Experimental results

As measured, Si (approximate value, for Si, 1667 K) is found to have a diffusion coefficient of 3e-12 cm²/s.

As measured, GeO2 (film, 1 atm N2, 10 s anneal, initial interface assumed abrupt, for Ge, 923 K) is found to have a diffusion coefficient of 4e-15 cm²/s.

As measured, SiO2 (amorphous, film, for As, 1173 K) is found to have a diffusion coefficient of 4e-19 cm²/s.

As measured, Cd0.23Hg0.77Te (individual chemical diffusion coefficient in CdTe/HgTe couple, Te excess, for Cd, 863 K) is found to have a diffusion coefficient of 1.7e-10 cm²/s.

As measured, Ni (for C, 1073 K) is found to have a diffusion coefficient of 1.6e-08 cm²/s.

As measured, La0.95Sr0.05MnO3 (oxygen tracer diffusion, for O, 1173 K) is found to have a diffusion coefficient of 2.44e-13 cm²/s.

As measured, Fe (γ, dilute solid solution, for C, 1373 K) is found to have a diffusion coefficient of 6.3e-07 cm²/s.

As measured, Co0.74Fe2.26O4 (self-diffusion, depends on oxygen pressure, for Co, 1403 K) is found to have a diffusion coefficient of 1.9e-09 cm²/s.